Reported measurements

Al (polycrystal, piping material, 422 K) by measurement -> Young's modulus 70 GPa